Mg1.8Fe0.2SiO4 (olivine, isothermal, 298 K) | lab-measured | elastic constant C22 197.1 GPa
Mg2SiO4 (forsterite) | lab-measured | elastic constant C22 200 GPa
Mg1.8Fe0.2SiO4 (olivine, isothermal, 298 K) | lab-measured | elastic constant C22 197.1 GPa